Laboratory data

MnTiO3 (R-3, ilmenite, to corundum (disordered ilmenite), 1273 K) by measurement -> transition pressure 66 kbar
Si (shock stress, second transition, from intermediate state, along [111]) by measurement -> transition pressure 137 kbar